Experimental results

Q: What refractive index has been measured for InP (at 248 nm)?
A: 2.13.

Task: give the experimental result for Mn4Mg(AsO4)2(OH)4(H2O)4 (P21/c, at 589 nm, akrochordite, middle principal value).
Answer: refractive index 1.676

Q: What refractive index has been measured for ZnSe (F-43m, zincblende)?
A: 2.43.

Q: What refractive index has been measured for SiO2 (at 550 nm, aerosol material)?
A: 1.48.

Task: give the experimental result for KNbO3 (at 633 nm, greatest principal value).
Answer: refractive index 2.33

Q: What refractive index has been measured for Na3AlF6 (film, cryolite, visible)?
A: 1.35.

Task: give the experimental result for LuPO4 (at 589 nm, along c).
Answer: refractive index 1.855

Task: give the experimental result for Na6Si13O29(H2O)11 (at 589 nm, β, least principal value).
Answer: refractive index 1.458

Q: What refractive index has been measured for PbF2 (at 550 nm, 293 K)?
A: 1.7722.

Task: give the experimental result for NH4H2PO4 (at 1060 nm, in the basal plane, 293 K).
Answer: refractive index 1.51

Task: give the experimental result for In(OH)3 (at 589 nm, dzhalindite).
Answer: refractive index 1.716

Task: give the experimental result for Ca(UO2)2(VO4)2(H2O)9 (at 589 nm, tyuyamunite, middle principal value).
Answer: refractive index 1.87

Q: What refractive index has been measured for KNbO3 (orthorhombic, least principal value)?
A: 2.167.

Task: give the experimental result for Ge (at 2480 nm).
Answer: refractive index 4.06

Task: give the experimental result for KHF2 (at 589 nm, along c).
Answer: refractive index 1.342

Task: give the experimental result for CdTe (film, at 650 nm).
Answer: refractive index 3.23

Q: What refractive index has been measured for Si (amorphous, film)?
A: 4.

Q: What refractive index has been measured for Pb4(UO2)8(PO4)6O3(H2O)12 (dewindtite, least principal value)?
A: 1.762.

Task: give the experimental result for K2CuCl4(H2O)2 (at 589 nm, least principal value).
Answer: refractive index 1.6133

Task: give the experimental result for TiO2 (at 589 nm, rutile, in the basal plane).
Answer: refractive index 2.621

Q: What refractive index has been measured for TiSi2 (at 619.9 nm, C54, along b)?
A: 2.541.

Q: What refractive index has been measured for Fe3(PO4)2(H2O)8 (C2/m, at 589 nm, vivianite, greatest principal value)?
A: 1.637.

Task: give the experimental result for Ca2Mn(AsO4)2(H2O)2 (P21/c, at 589 nm, brandtite, least principal value).
Answer: refractive index 1.707

Task: give the experimental result for Al6Si2O13 (at 589 nm, mullite, least principal value).
Answer: refractive index 1.638